formula, source, hole mobility [cm²/(V s)]
"CuGaS2 (I-42d, 4e+17 carriers per cm³, p-type, annealed under maximum S pressure, 300 K)", lab-measured, 15
PbS (300 K), lab-measured, 850